Laboratory data

Ca3(PO4)2 (P63/mmc, α′-TCP, high-temperature polymorph) | measured | unit cell a = 5.351 Å, c = 7.684 Å
CuZn (β′ (ordered bcc)) | measured | unit cell a = 2.958 Å
MnTe (Fm-3m, β, NaCl type, 1353 K) | measured | unit cell a = 6.026 Å
Bi0.8Y0.2FeO3 (R3c, ceramic, rhombohedral, nominal composition, minor Bi2Fe4O9 and Y-rich secondary phases) | measured | unit cell a = 5.564 Å, c = 13.832 Å